Measured properties

ZnTe (F-43m, zincblende, direct, low temperature, transmission and reflectivity) by measurement -> band gap 2.39 eV